Experimental results

Task: give the experimental result for Al2SiO5 (Pnnm, andalusite, 298 K).
Answer: heat capacity 122.72 J/(mol K)

Task: give the experimental result for Ru (273 K).
Answer: heat capacity 23.26 J/(mol K)

Q: What heat capacity has been measured for NH4H2PO4 (298.15 K)?
A: 142.2 J/(mol K).

Q: What heat capacity has been measured for MgSiO3 (298 K)?
A: 82 J/(mol K).

Q: What heat capacity has been measured for Sb (R-3m, A7)?
A: 25.43 J/(mol K).

Task: give the experimental result for Lu (P63/mmc, hcp).
Answer: heat capacity 26.56 J/(mol K)

Q: What heat capacity has been measured for AgF (298 K)?
A: 51.92 J/(mol K).

Task: give the experimental result for Cu2O (mean over range, 273 to 373 K).
Answer: heat capacity 66.6 J/(mol K)

Task: give the experimental result for Na (273 to 293 K).
Answer: heat capacity 28.57 J/(mol K)

Q: What heat capacity has been measured for Si (film, LPCVD polycrystalline film, 300 K)?
A: 21.6 J/(mol K).

Q: What heat capacity has been measured for CaTiO3 (298 K)?
A: 97.6 J/(mol K).

Q: What heat capacity has been measured for Th (300 K)?
A: 27.2 J/(mol K).

Q: What heat capacity has been measured for Fe2O3 (haematite, 273 K)?
A: 97.5 J/(mol K).

Q: What heat capacity has been measured for Cd (298 K)?
A: 26.1 J/(mol K).

Q: What heat capacity has been measured for CaWO4 (tetragonal, 293 K)?
A: 113.3 J/(mol K).

Task: give the experimental result for Ni (mean over 0 to 100 C, 273 to 373 K).
Answer: heat capacity 26.4 J/(mol K)

Task: give the experimental result for Cu2O (298.15 K).
Answer: heat capacity 62.54 J/(mol K)

Q: What heat capacity has been measured for Rh2O3 (R-3c, 298 K)?
A: 104.1 J/(mol K).

Task: give the experimental result for Fe3O4 (magnetite, 273 K).
Answer: heat capacity 146 J/(mol K)

Task: give the experimental result for MgCl2 (298 K).
Answer: heat capacity 71.38 J/(mol K)

Task: give the experimental result for B (mean over 0-100 C, 273 to 373 K).
Answer: heat capacity 14.1 J/(mol K)

Q: What heat capacity has been measured for Zr (298 K)?
A: 27 J/(mol K).

Q: What heat capacity has been measured for Ag2S (298.15 K)?
A: 75.31 J/(mol K).

Task: give the experimental result for InAs (listed as cv, 300 K).
Answer: heat capacity 47.4 J/(mol K)

Task: give the experimental result for HfB2.
Answer: heat capacity 50.1 J/(mol K)

Q: What heat capacity has been measured for Al (Fm-3m, fcc (A1), 298 K)?
A: 24.34 J/(mol K).

Task: give the experimental result for W (mean over 0-100 °C, 273 to 373 K).
Answer: heat capacity 23.9 J/(mol K)

Task: give the experimental result for Cr (solid).
Answer: heat capacity 24 J/(mol K)

Task: give the experimental result for CaCN2 (298.15 K).
Answer: heat capacity 83.24 J/(mol K)

Task: give the experimental result for EuBr3 (Cmcm, orthorhombic, 298.15 K).
Answer: heat capacity 110.6 J/(mol K)

Task: give the experimental result for BN (rhombohedral).
Answer: heat capacity 20.63 J/(mol K)

Task: give the experimental result for P (white (P4), 298.15 K).
Answer: heat capacity 23.84 J/(mol K)